Reported measurements

| compound | cohesive energy [kcal/mol], measured |
|---|---|
| Er (enthalpy of atomisation at 298 K, 298 K) | 75.5 |
| AgBr | 112 |
| Co (heat of atomization at 25 C, 298 K) | 101.6 |
| K (sublimation enthalpy at 25 C, 298 K) | 21.5 |